Laboratory data

formula	standard entropy (experimental) [J/(mol K)]
KClO3 (monoclinic, 298 K)	143.1
RbBr (298 K)	108.8
Ca2P2O7 (beta, 298 K)	189.24
SO3 (α, 298 K)	70.7
AlF3 (trigonal, 298.15 K)	66
TlBrO3 (298 K)	169
Fe2O3 (R-3c, hematite, 298 K)	87.45
KBF4 (orthorhombic)	157